Reported measurements

[measured] VC0.44 (hexagonal, 298 to 1273 K): linear thermal expansion coefficient = 6.2 10⁻⁶/K
[measured] WB (approximate, 293 to 2478 K): linear thermal expansion coefficient = 6.9 10⁻⁶/K
[measured] Sr0.75Y0.25Co0.5Mn0.5O3 (oxygen content 3-delta, 873 to 1073 K): linear thermal expansion coefficient = 20 10⁻⁶/K
[measured] YB4 (along c): linear thermal expansion coefficient = 6.4 10⁻⁶/K
[measured] Zn (polycrystal, rolled commercial sheet): linear thermal expansion coefficient = 31 10⁻⁶/K
[measured] SiO2 (amorphous, wet fused silica (Type III), 373 to 573 K): linear thermal expansion coefficient = 0.58 10⁻⁶/K
[measured] Cr: linear thermal expansion coefficient = 7.4 10⁻⁶/K
[measured] Mg2Pb (298 K): linear thermal expansion coefficient = 22 10⁻⁶/K
[measured] Cu (approximate, 293 to 373 K): linear thermal expansion coefficient = 17 10⁻⁶/K
[measured] Cu (unreinforced metal): linear thermal expansion coefficient = 18 10⁻⁶/K
[measured] Zn (273 to 373 K): linear thermal expansion coefficient = 32 10⁻⁶/K
[measured] Al2O3(H2O)3 (α-Al2O3·3H2O, along perpendicular to (010), 298 to 373 K): linear thermal expansion coefficient = 11 10⁻⁶/K
[measured] C (powder, graphite, natural graphite, mean over 0-800 C, along c, 273 to 1073 K): linear thermal expansion coefficient = 28 10⁻⁶/K
[measured] Mg (linear term at 0 C of quadratic fit to measured length, 273 K): linear thermal expansion coefficient = 25 10⁻⁶/K
[measured] Mg2Al4Si5O18 (α-cordierite, temperature not known): linear thermal expansion coefficient = 1 10⁻⁶/K
[measured] SiC (whisker): linear thermal expansion coefficient = 2.5 10⁻⁶/K